KAl3Si3O10(OH)2 (muscovite, 298 K) | experimental | elastic constant C33 59.1 GPa